Experimental results

Q: What heat of fusion has been measured for Sn (body-centred tetragonal)?
A: 7 kJ/mol.

Task: give the experimental result for Au0.111Zn0.889 (ε).
Answer: heat of fusion 7.5 kJ/mol